Laboratory data

SrBi2Ta2O9 (film, with Pt) was studied experimentally, and its Schottky barrier for electrons equals 0.9 eV.